As measured, Fe is found to have a Curie-Weiss temperature of 1093 K. As measured, CeIr4P9Ge3 (Im-3, filled skutterudite) is found to have a Curie-Weiss temperature of -6.29 K. As measured, Pr0.6Dy0.4Al2 is found to have a Curie-Weiss temperature of 22 K. As measured, PrCu4Al (P6/mmm, CaCu5 type) is found to have a Curie-Weiss temperature of -9.3 K. FeO (fcc Fe sublattice) was studied experimentally, and its Curie-Weiss temperature equals -570 K. Co was studied experimentally, and its Curie-Weiss temperature equals 1411 K. As measured, VF2(H2O)4 (82 to 290 K) is found to have a Curie-Weiss temperature of 0 K. As measured, UNi2Ge2 (I4/mmm, ThCr2Si2 type) is found to have a Curie-Weiss temperature of -70.7 K. As measured, ErMn12 is found to have a Curie-Weiss temperature of -65 K. Fe2F5(H2O)2 (powder) was studied experimentally, and its Curie-Weiss temperature equals -179 K. NdTe (Fm-3m, cubic) was studied experimentally, and its Curie-Weiss temperature equals -14 K. HoNi2P2 was studied experimentally, and its Curie-Weiss temperature equals 1 K. As measured, HoCo2Ge2 (I4/mmm) is found to have a Curie-Weiss temperature of -10 K. TbCoO3 (powder, fit 350-675 K, 350 to 675 K) was studied experimentally, and its Curie-Weiss temperature equals -48 K. LiCuVO4 (orthorhombically distorted inverse spinel) was studied experimentally, and its Curie-Weiss temperature equals -15 K. As measured, CoF2 is found to have a Curie-Weiss temperature of -48 K.